Values from experiment

WSi2 (I4/mmm, tetragonal, MoSi2 type, 50 g load) was studied experimentally, and its microindentation hardness equals 1260 kgf/mm².

ZrSi2 (Cmcm) was studied experimentally, and its microindentation hardness equals 840 kgf/mm².